Laboratory data

Ac (atomisation enthalpy at 298.15 K, 298 K) was studied experimentally, and its cohesive energy equals 406 kJ/mol. As measured, Cr (standard enthalpy of atomisation, 298 K) is found to have a cohesive energy of 397 kJ/mol. As measured, Rh (standard enthalpy of atomization, 298 K) is found to have a cohesive energy of 556 kJ/mol. As measured, Sn (enthalpy of atomization at 298 K, 298 K) is found to have a cohesive energy of 302.1 kJ/mol. V was studied experimentally, and its cohesive energy equals 510 kJ/mol. S (heat of atomization) was studied experimentally, and its cohesive energy equals 278.81 kJ/mol. Pd (Fm-3m, fcc, enthalpy of atomisation) was studied experimentally, and its cohesive energy equals 376.6 kJ/mol. Pr (enthalpy of formation of monatomic gas) was studied experimentally, and its cohesive energy equals 356 kJ/mol. As measured, Ga (atomization enthalpy at 298 K, 298 K) is found to have a cohesive energy of 273 kJ/mol. Cs (standard enthalpy of sublimation) was studied experimentally, and its cohesive energy equals 78 kJ/mol. As measured, C (Fd-3m, diamond) is found to have a cohesive energy of 712 kJ/mol. Li (standard enthalpy of atomization at 298 K, 298 K) was studied experimentally, and its cohesive energy equals 159 kJ/mol.